Measured properties

Task: give the experimental result for PbMo6S8 (Chevrel phase, approximate, effective value at 4.2 K, calorimetric, 4.2 K).
Answer: Debye temperature 200 K

Task: give the experimental result for Cu (fcc).
Answer: Debye temperature 340 K

Task: give the experimental result for Zn50Mg42Y8 (icosahedral quasicrystal (Bergman-type), calorimetric).
Answer: Debye temperature 326 K

Q: What Debye temperature has been measured for Pb (diffraction, 300 K)?
A: 80 K.

Q: What Debye temperature has been measured for KC8 (stage-1 graphite intercalation compound)?
A: 234.8 K.

Task: give the experimental result for Nb0.66Ir0.34.
Answer: Debye temperature 388 K

Q: What Debye temperature has been measured for AgCl?
A: 162 K.

Q: What Debye temperature has been measured for Zr0.91Y0.18O2.09 (Fm-3m, cubic fluorite, low-temperature limit, linear and Schottky terms subtracted, calorimetric)?
A: 540 K.

Q: What Debye temperature has been measured for CaF2 (Fm-3m, fluorite type, from elastic data, elastic)?
A: 538 K.

Task: give the experimental result for Sn (white, from measurements near half the Debye temperature).
Answer: Debye temperature 170 K

Q: What Debye temperature has been measured for Ni (fit at T near theta/2, calorimetric)?
A: 440 K.

Q: What Debye temperature has been measured for Hg (α, rhombohedral)?
A: 71.9 K.

Task: give the experimental result for Pb (average over temperature range of specific-heat data, calorimetric).
Answer: Debye temperature 86 K

Q: What Debye temperature has been measured for Pb (from measurements near half the Debye temperature)?
A: 85 K.

Q: What Debye temperature has been measured for Fe (Im-3m, bcc, from Mössbauer effect, at 1 atm)?
A: 410 K.

Task: give the experimental result for AgBr (from measurements near half the Debye temperature).
Answer: Debye temperature 140 K

Q: What Debye temperature has been measured for Fe (from room-temperature elastic moduli, elastic, 298 K)?
A: 474 K.

Q: What Debye temperature has been measured for N (solid, measured at about half the Debye temperature)?
A: 68 K.

Task: give the experimental result for Ni.
Answer: Debye temperature 385 K

Q: What Debye temperature has been measured for Si (Fd-3m, diamond, low-temperature limit, calorimetric)?
A: 636 K.

Task: give the experimental result for La (low-temperature value).
Answer: Debye temperature 142 K

Task: give the experimental result for Cu (fcc, 0 K).
Answer: Debye temperature 342 K

Q: What Debye temperature has been measured for Si (high-temperature limit)?
A: 674 K.

Q: What Debye temperature has been measured for Tl4SnTe3 (polycrystal)?
A: 118 K.

Task: give the experimental result for Cd (hexagonal, calculated from elastic constants, elastic).
Answer: Debye temperature 189 K

Q: What Debye temperature has been measured for Sn (tetragonal, effective value at T near half the Debye temperature, calorimetric)?
A: 140 K.

Q: What Debye temperature has been measured for Fe3O4 (298 K)?
A: 548 K.

Task: give the experimental result for Lu (calorimetric).
Answer: Debye temperature 183 K

Q: What Debye temperature has been measured for Re?
A: 430.15 K.

Task: give the experimental result for La80Au20 (amorphous, metallic glass).
Answer: Debye temperature 96 K

Task: give the experimental result for SrCl2 (Fm-3m, fluorite, isotropic Hill average from single-crystal elastic constants, elastic, 298 K).
Answer: Debye temperature 236.7 K

Task: give the experimental result for Pr (limit T to 0 K, calorimetric).
Answer: Debye temperature 152 K